Experimental results

formula	birefringence (experimental)
SiO2 (at 589 nm, tridymite (monoclinic))	0.004